Laboratory data

## ZrO2 (P21/c, monoclinic)
Experimental results
density: 5.7 g/cm³

## Dy2(SO4)3 (sample not very pure, 296 K)
Experimental results
density: 3.8 g/cm³

## CaLa2S4 (I-43d, Th3P4 type)
Experimental results
density: 4.5 g/cm³

## BiTe (P-3m1, tsumoite, measured specific gravity)
Experimental results
density: 8.2 g/cm³

## BeTe (F-43m, zincblende)
Experimental results
density: 5.1 g/cm³

## CsSnCl3 (P21/c, monoclinic)
Experimental results
density: 3.5 g/cm³

## HCl (cubic, 107 K)
Experimental results
density: 1.5 g/cm³

## Ba(Ba0.5Os0.5)O3 (perovskite-type)
Experimental results
density: 7.4 g/cm³

## YB12 (Fm-3m, UB12 type, X-ray density)
Experimental results
density: 3.4 g/cm³

## Sn (293 K)
Experimental results
density: 7.3 g/cm³

## Al2SiO5 (sillimanite, specific gravity of mineral)
Experimental results
density: 3.2 g/cm³

## U3Si2 (tetragonal, X-ray density)
Experimental results
density: 12 g/cm³

## PbWO4 (P21/c, raspite)
Experimental results
density: 8.5 g/cm³

## Mg3Al2Si3O12 (pyrope, garnet, 298 K)
Experimental results
density: 3.6 g/cm³

## Ta (bars of melted metal)
Experimental results
density: 17 g/cm³

## ZrO2 (monoclinic)
Experimental results
density: 5.8 g/cm³

## Al2SiO5 (kyanite)
Experimental results
density: 3.6 g/cm³

## KI (Fm-3m, NaCl structure, 295 K)
Experimental results
density: 3.1 g/cm³

## BN (F-43m, ceramic, zincblende, technical-grade ceramic, approximate guide value)
Experimental results
density: 3.4 g/cm³

## CaAl2Si7O18(H2O)7 (stilbite, printed as specific gravity)
Experimental results
density: 2.1 g/cm³

## HfB2 (theoretical (X-ray) density)
Experimental results
density: 11 g/cm³

## Mn9(OH)9(H2O)2(AsO3)(AsO4)2 (Pnma, synadelphite, X-ray density)
Experimental results
density: 3.6 g/cm³

## SiC (27R)
Experimental results
density: 3.2 g/cm³

## S (native sulfur, orthorhombic, specific gravity)
Experimental results
density: 2.1 g/cm³